Reported measurements

UFeO4 (onset of antiferromagnetic order; further magnetic transition at 42 K) | experimental | Néel temperature 55 K